Values from experiment

By experiment, one obtains for Te (300 K) a linear thermal expansion coefficient of 18.8 10⁻⁶/K.
Measurements on Sr2MgWO6 (Fm-3m, cubic perovskite, 573 to 1473 K) yield a linear thermal expansion coefficient of 12.1 10⁻⁶/K.
By experiment, one obtains for NaF (villiaumite, 298 K) a linear thermal expansion coefficient of 28.4 10⁻⁶/K.
By experiment, one obtains for Zn2SiO4 (ceramic, about 95% pure, balance glass, 298 to 623 K) a linear thermal expansion coefficient of 1.6 10⁻⁶/K.
By experiment, one obtains for Cd (273 to 373 K) a linear thermal expansion coefficient of 32 10⁻⁶/K.
By experiment, one obtains for Si (300 K) a linear thermal expansion coefficient of 2.616 10⁻⁶/K.
Measurements on Os (along a, 323 K) yield a linear thermal expansion coefficient of 4.6 10⁻⁶/K.
Measurements on NH4H2PO4 (mean from transition temperature to 25 C, along c, 147 to 298 K) yield a linear thermal expansion coefficient of 10.7 10⁻⁶/K.